Experimental results

compound	unit cell (measured)
KCa2AlBe2Si12O30(H2O) (P6/mcc, milarite)	a = 10.45 Å, c = 13.88 Å
DyV2Al20 (Fd-3m, CeCr2Al20 type)	a = 14.54 Å
TmSb (Fm-3m, NaCl type)	a = 6.083 Å
Zn5(CO3)2(OH)6 (hydrozincite)	a = 13.58 Å, b = 6.28 Å, c = 5.41 Å
NbSe3 (monoclinic cell)	a = 10 Å, b = 3.5 Å, c = 15.6 Å
Ba3Tb(PO4)3 (I-43d, powder, eulytite)	a = 10.464 Å
Nb2O5 (H, I-monoclinic)	a = 19.63 Å, b = 3.835 Å
CuO (monoclinic)	a = 4.684 Å, b = 3.423 Å, c = 5.129 Å